Measured properties

Experiment gives Zn (298 K) a Young's modulus of 100 GPa.

Experiments find that Ti (hcp) has a Young's modulus of 117 GPa.

Experiment gives Co (298 K) a Young's modulus of 205.94 GPa.

Experiments find that Fe3O4 (magnetite, 296 K) has a Young's modulus of 211 GPa.

Experiments find that Al2O3 (ceramic) has a Young's modulus of 385 GPa.

Experiments find that Ag (fcc, 293 K) has a Young's modulus of 74 GPa.

Experiments find that Ti (commercial titanium) has a Young's modulus of 103 GPa.

Experiments find that Al2O3 (298 K) has a Young's modulus of 388 GPa.

Experiments find that Sr5(VO4)3F has a Young's modulus of 120 GPa.

Experiments find that Ni (Fm-3m, fcc, 293 K) has a Young's modulus of 225 GPa.

Experiments find that Ge15Se85 (amorphous, 293 K) has a Young's modulus of 13.8 GPa.

Experiment gives Al2O3 (sapphire, fiber) a Young's modulus of 470 GPa.